[measured] Nb: cohesive energy = 7.45 eV per atom
[measured] Co (sublimation energy): cohesive energy = 4.387 eV per atom
[measured] As (experimental): cohesive energy = 2.96 eV per atom
[measured] BiBr3: cohesive energy = 1.96 eV per atom
[measured] Bi (standard sublimation enthalpy): cohesive energy = 2.15 eV per atom
[measured] Er (heat of sublimation at 298 K, 298 K): cohesive energy = 3.06 eV per atom
[measured] VN (Fm-3m, NaCl type): cohesive energy = 6.34 eV per atom
[measured] BeO (hexagonal, atomization enthalpy at 298 K, 298 K): cohesive energy = 6.07 eV per atom